FeO(OH) (γ (lepidocrocite), 298 K) by measurement -> unit cell a = 3.868 Å, b = 12.525 Å, c = 3.066 Å
LiAl(SiO3)2 (spodumene) by measurement -> unit cell a = 9.449 Å, b = 8.386 Å, c = 5.215 Å
W (Pm-3n, β-W (A15)) by measurement -> unit cell a = 5.051 Å
Ca(VO)(Si4O10)(H2O)4 (pentagonite) by measurement -> unit cell a = 10.298 Å, b = 13.999 Å, c = 8.89 Å
LiNi0.5Co0.2Mn0.3O2 (powder, layered, hexagonal, 8.3% Ni in Li layer) by measurement -> unit cell a = 2.872 Å
Y10.1B7C9.9 by measurement -> unit cell a = 11.273 Å, b = 11.159 Å, c = 23.566 Å
Mg0.5Mn0.5Fe2O4 (Fd-3m, ceramic, spinel, quenched from 1000 C) by measurement -> unit cell a = 8.45 Å
LiMnTiO4 (spinel, Li on tetrahedral sites) by measurement -> unit cell a = 8.3 Å
SiO2 (α-quartz) by measurement -> unit cell a = 4.913 Å, c = 5.405 Å
Al3Yb (Pm-3m, ordered Cu3Au type) by measurement -> unit cell a = 4.204 Å
Au0.47Mn0.53 (tetragonal, 47 at.% Au, 343 K) by measurement -> unit cell c = 3.111 Å
RbCoF4 (tetragonal, 298 K) by measurement -> unit cell a = 12.222 Å, c = 12.356 Å
BaTiSi3O9 (benitoite) by measurement -> unit cell a = 6.6 Å, c = 9.71 Å
Cs6Sn2Se4(PSe5)2 (triclinic) by measurement -> unit cell a = 9.899 Å, b = 12.416 Å, c = 7.497 Å
ZrH2 (I4/mmm, tetragonal) by measurement -> unit cell a = 3.52 Å, c = 4.45 Å
CoFe2O3F (Fd-3m, spinel) by measurement -> unit cell a = 8.36 Å
NaMnF4(H2O)3 by measurement -> unit cell a = 16.381 Å, b = 6.676 Å, c = 11.303 Å
ScGaZn2O5 (P63/mmc, (1,2)-type) by measurement -> unit cell c = 22.5 Å
Ti (P6/mmm, ω, metastable, retained after high pressure, 298 K) by measurement -> unit cell a = 4.625 Å, c = 2.813 Å
CaAl2Si4O12(H2O)4 (laumontite, monoclinic, I-centred cell) by measurement -> unit cell a = 13.85 Å, b = 13.12 Å, c = 7.52 Å
Ti1.1Zr0.1Mn1.5V0.3 (P63/mmc, C14 Laves) by measurement -> unit cell a = 4.915 Å, c = 8.056 Å
H8V6O16 (doloresite) by measurement -> unit cell a = 19.07 Å, b = 2.99 Å, c = 4.83 Å
Mg2Al3(AlSi5O18) (low cordierite, 298 K) by measurement -> unit cell a = 17.062 Å, b = 9.721 Å, c = 9.339 Å
Sm0.75Y0.25S (Fm-3m, NaCl structure) by measurement -> unit cell a = 5.69 Å